Gap
- ZnBaOS: 3.9 eV
- Pb₂NbO₂(SeO₃)₂Cl: 3.67 eV